Experiment gives MgSe (Fm-3m, rock-salt) a unit cell of a = 5.463 Å. Experiments find that NiCr2O4 (tetragonally distorted spinel) has a unit cell of c = 8.44 Å. Experiment gives UGe3 (Pm-3m, AuCu3 type, given as U-U distance) a unit cell of a = 4.2 Å. Experiment gives MoRh (B19) a unit cell of a = 4.413 Å, b = 2.745 Å, c = 4.785 Å.